Zn2NF has a 2.8 eV energy gap.

For Li3N, E_g = 2.2 eV.